According to lab measurements, Fe (α, 293 K) has a volume thermal expansion coefficient of 35.5 10⁻⁶/K.
According to lab measurements, Fe2SiO4 (α (olivine), 300 K) has a volume thermal expansion coefficient of 26.2 10⁻⁶/K.
According to lab measurements, MgO (200 K) has a volume thermal expansion coefficient of 22.4 10⁻⁶/K.
According to lab measurements, Nd (P63/mmc, α, double close-packed hexagonal, 297 K) has a volume thermal expansion coefficient of 28.7 10⁻⁶/K.
According to lab measurements, CaMgSi2O6 (diopside, 1073 K) has a volume thermal expansion coefficient of 32 10⁻⁶/K.
According to lab measurements, Na0.05Ca0.95Al1.95Si2.05O8 (plagioclase, 300 K) has a volume thermal expansion coefficient of 14.1 10⁻⁶/K.
According to lab measurements, NaF (Fm-3m, NaCl structure) has a volume thermal expansion coefficient of 94 10⁻⁶/K.
According to lab measurements, S (Fddd, orthorhombic, 194 to 291 K) has a volume thermal expansion coefficient of 180 10⁻⁶/K.
According to lab measurements, NaF (300 K) has a volume thermal expansion coefficient of 108 10⁻⁶/K.
In the laboratory, Sn (β, 323 K) shows a volume thermal expansion coefficient of 69.2 10⁻⁶/K.
According to lab measurements, Cu (1023 K) has a volume thermal expansion coefficient of 68 10⁻⁶/K.
According to lab measurements, Rb (bcc) has a volume thermal expansion coefficient of 270 10⁻⁶/K.